The energy gap is 4.91 eV for CaAlSiN3 and 0 eV for Ca3Rh4Sn13.